compound & method & elastic constant C15 [GPa] \\
\hline
CoSO4(H2O)7 (monoclinic, 298 K) & experiment & 1.6 \\
FeSO4(H2O)7 (monoclinic, 298 K) & experiment & -2 \\